Reported measurements

According to lab measurements, GaAs (rapid thermal processing, at 2e19 per cm3, for Zn) has an activation energy of diffusion of 2.6 eV.
According to lab measurements, V (α, for H, 273 to 573 K) has an activation energy of diffusion of 0.04986 eV.
In the laboratory, Si (slow component, for Au, 973 to 1573 K) shows an activation energy of diffusion of 2.05 eV.
According to lab measurements, Si (low dopant concentration, for H, 1223 to 1473 K) has an activation energy of diffusion of 0.5 eV.
In the laboratory, Fe (γ, for C) shows an activation energy of diffusion of 1.47 eV.
In the laboratory, Au (at 0.73-0.99 of melting point, for Ni) shows an activation energy of diffusion of 1.95 eV.
In the laboratory, Hf (P63/mmc, α (hcp), for Hf) shows an activation energy of diffusion of 3.84 eV.
In the laboratory, GaAs (low concentration limit, average D, for Cd) shows an activation energy of diffusion of 2.8 eV.
In the laboratory, Ag2SO4 (α, for Ag, 703 to 873 K) shows an activation energy of diffusion of 1.15 eV.
According to lab measurements, HgSe (for Hg) has an activation energy of diffusion of 0.5 eV.
In the laboratory, PbS (stoichiometric (n = p), sulfur vapour, for Pb, 773 to 1073 K) shows an activation energy of diffusion of 1.52 eV.
In the laboratory, SiC (P63mc, 6H, n-type, hydrogen-implanted damaged layer, above about 700 C, approximate, for H) shows an activation energy of diffusion of 3.5 eV.
In the laboratory, Ni0.58Al0.42 (β, for Ni, 1273 to 1623 K) shows an activation energy of diffusion of 2.242 eV.
According to lab measurements, KI (for Tl) has an activation energy of diffusion of 1.17 eV.
According to lab measurements, ZnO (oxygen pressure about 200 torr, for O, 1423 to 1673 K) has an activation energy of diffusion of 4.1 eV.
In the laboratory, CsI (for Tl, 713 to 843 K) shows an activation energy of diffusion of 1.09 eV.
According to lab measurements, GaAs (film, thermal diffusion, zero bias, heavily Be-doped p+ layer (4e19 cm-3) in tunnel junction, for Be, 673 to 773 K) has an activation energy of diffusion of 1.8 eV.
According to lab measurements, ZrH1.90 (tetragonal, for H, 368 to 554 K) has an activation energy of diffusion of 0.45 eV.
In the laboratory, BaF2 (Fm-3m, fluorite, intrinsic, for Sr) shows an activation energy of diffusion of 3.8 eV.
In the laboratory, K (Im-3m, bcc, for K) shows an activation energy of diffusion of 0.4 eV.
In the laboratory, As40S60 (amorphous, film, thermal dissolution of Cu layer, reacted Cu-As-S layer growth, for Cu, 360.65 to 410.65 K) shows an activation energy of diffusion of 1.06 eV.
According to lab measurements, (ZrO2)0.931(Y2O3)0.069 (ceramic, cubic, bulk diffusion in nanocrystalline pellet, 96% dense, for O) has an activation energy of diffusion of 1.11 eV.
According to lab measurements, Ni (for C) has an activation energy of diffusion of 1.42 eV.
In the laboratory, Si0.8Ge0.2 (for Sb) shows an activation energy of diffusion of 4.07 eV.